Values from experiment

Task: give the experimental result for CdSe (apparent polaron cyclotron mass, H parallel c, photon energy 3.68 meV, in the basal plane).
Answer: electron mass 0.12 m_e

Task: give the experimental result for Hg0.91Mn0.09Te (1.7e+16 carriers per cm³, 77 K).
Answer: electron mass 0.0059 m_e

Q: What electron mass has been measured for Sn (Fd-3m, grey tin, diamond, light electrons)?
A: 0.024 m_e.